- BaSe: formation enthalpy (lab-measured) -393.5 kJ/mol
- AgF2 (298.15 K): formation enthalpy (lab-measured) -354 kJ/mol
- TeBr4 (298 K): formation enthalpy (lab-measured) -208 kJ/mol
- UO2SO3(H2O)4.5 (298.15 K): formation enthalpy (lab-measured) -3009.6 kJ/mol
- PdO (approximate, typical of more recent work, 298 K): formation enthalpy (lab-measured) -121 kJ/mol
- TiO2 (298 K): formation enthalpy (lab-measured) -960 kJ/mol
- H0.18WO3 (298.15 K): formation enthalpy (lab-measured) -847.7 kJ/mol
- CaS (cubic): formation enthalpy (lab-measured) -482 kJ/mol
- CeCl3(H2O)7 (298 K): formation enthalpy (lab-measured) -3169 kJ/mol
- K2CO3 (monoclinic, 298 K): formation enthalpy (lab-measured) -1153.1 kJ/mol
- KMoF6: formation enthalpy (lab-measured) -2075 kJ/mol
- Fe7Se8 (α, 298.15 K): formation enthalpy (lab-measured) -463.5 kJ/mol
- NbO2: formation enthalpy (lab-measured) -794 kJ/mol
- UO3 (orthorhombic, 298 K): formation enthalpy (lab-measured) -1223.8 kJ/mol
- UO2SeO4 (α, 298.15 K): formation enthalpy (lab-measured) -1539.3 kJ/mol
- CaF2 (298 K): formation enthalpy (lab-measured) -1215 kJ/mol
- FeS (α, 298 K): formation enthalpy (lab-measured) -100.42 kJ/mol
- CdBr2(H2O)4 (298.15 K): formation enthalpy (lab-measured) -1492.6 kJ/mol
- CuBiSe2 (298 K): formation enthalpy (lab-measured) -105.9 kJ/mol
- PbS (Fm-3m, galena, 298.15 K): formation enthalpy (lab-measured) -97.74 kJ/mol
- Ni3S2 (298 K): formation enthalpy (lab-measured) -202.9 kJ/mol
- NiO (298 K): formation enthalpy (lab-measured) -245 kJ/mol
- CuO (298 K): formation enthalpy (lab-measured) -155.85 kJ/mol
- Bi2Te3: formation enthalpy (lab-measured) -78.2 kJ/mol
- CaWO4 (298 K): formation enthalpy (lab-measured) -1624 kJ/mol
- AlAu (assumed ordered): formation enthalpy (lab-measured) -77.4 kJ/mol
- Tl2Se (298.15 K): formation enthalpy (lab-measured) -94.1 kJ/mol
- InP (relative to white phosphorus, 298 K): formation enthalpy (lab-measured) -75.3 kJ/mol
- Cu3Si: formation enthalpy (lab-measured) -13.6 kJ/mol
- TiO (β, 298 K): formation enthalpy (lab-measured) -538.5 kJ/mol
- Na2O (298 K): formation enthalpy (lab-measured) -414.6 kJ/mol
- CaO (298 K): formation enthalpy (lab-measured) -634.29 kJ/mol